{"formula": "VC0.42 (hexagonal)", "source": "measured", "Seebeck coefficient [μV/K]": 2}
{"formula": "Pt (300 K)", "source": "measured", "Seebeck coefficient [μV/K]": -5.05}
{"formula": "Sb (R-3m, rhombohedral, 298 K)", "source": "measured", "Seebeck coefficient [μV/K]": 40}
{"formula": "Tl2SnTe5 (I4/mcm, 2.8e+19 carriers per cm³, tetragonal, p-type, undoped, 298 K)", "source": "measured", "Seebeck coefficient [μV/K]": 210}